compound, source, effective paramagnetic moment [μB]
NdCo2B2 (for Nd), experimental, 3.59
"MnO (face-centred cubic, for Mn)", experimental, 5.95
"UBe13 (high-temperature Curie-Weiss fit, for U)", experimental, 3.1
"Cs3CoCl5 (for Co, 300 K)", experimental, 4.71
"MnF2 (fit above 90 K, for Mn)", experimental, 5.7
"DyCu4Ag (F-43m, polycrystal, AuBe5 type, for Dy)", experimental, 9.65
(Ti0.995V0.005)2O3 (for V), experimental, 3.3
DyAu2Si2 (for Dy), experimental, 10.6
"EuO (from measured Curie constant, for Eu)", experimental, 7.9
"CsMoF6 (from Curie-Weiss fit, for Mo)", experimental, 1.66
"Gd5Si1.72Ge2.28 (monoclinic, for Gd)", experimental, 7.89
"CrCl2(NH3)2 (for Cr, 295 K)", experimental, 4.57
Mn(IO3)2 (for Mn), experimental, 5.82
K3Fe(CN)6 (for Fe), experimental, 2
"Fe (paramagnetic state above Tc, for Fe)", experimental, 3.13
"NdRhIn5 (tetragonal, for Nd, along [100])", experimental, 3.54
"GdPb3 (Pm-3m, AuCu3 type, for Gd)", experimental, 7.6
NdNi2Ge2 (for Nd), experimental, 3.69
"Eu8Ga16Ge30 (I-43m, type-VIII clathrate, for Eu)", experimental, 7.9
"Sn0.9Mn0.1Te (Fm-3m, 1e+21 carriers per cm³, NaCl type, p-type, Sn-rich solid solution, for Mn)", experimental, 5.52
"RbMnCl3 (P63/mmc, hexagonal, hexagonal BaTiO3 type, approximate, from data above 250 K, for Mn)", experimental, 5.3
"LaAlO3 (dilute Mn(III) on Al site, extrapolated to infinite dilution, for Mn)", experimental, 4.8
"ZrZn2 (Fd-3m, cubic Laves C15, per formula unit, paramagnetic regime, for Zr)", experimental, 1.9
"Ta6Br15 (per Ta6 cluster, not per Ta atom, for Ta, 77 K)", experimental, 1.34